Measured properties

formula & method & diffusion prefactor D0 [cm²/s] \\
\hline
Ni (for Nb) & experiment & 0.0104 \\
CaAl2Si4O12(H2O)6 (chabazite, self-diffusion, for H2O) & experiment & 0.12 \\
Be (for Cu, along c, 973 to 1273 K) & experiment & 0.9 \\
Ge (trace concentration, for Li) & experiment & 0.0013 \\
NbC (for C, 1920 to 3110 K) & experiment & 0.0149 \\
Ni3Al (for Ni) & experiment & 0.019 \\
Si (indium-rich implanted layers, for In) & experiment & 0.785 \\
CaAl2Si4O12(H2O)6 (chabazite, self-diffusion of zeolitic water, for H2O) & experiment & 0.12 \\
Mg2SiO4 (MgO buffered, for Si, 1593 to 1953 K) & experiment & 1.5e-06 \\
Ca (for Ni, 823 to 1073 K) & experiment & 1.1e-05 \\
Ni (for S, 1078 to 1495 K) & experiment & 1.4 \\
Li (polycrystal, 92.5% purity, for Cd, 353 to 447 K) & experiment & 2.35 \\
AlSb (for Cu) & experiment & 0.003 \\
Zr (polycrystal, α, for Zr, 923 to 1098 K) & experiment & 0.059 \\
Ni (fcc, high-temperature part of curved Arrhenius plot, for Ni, 815 to 1193 K) & experiment & 370 \\
Ce (polycrystal, δ, for La, 998 to 1048 K) & experiment & 0.038 \\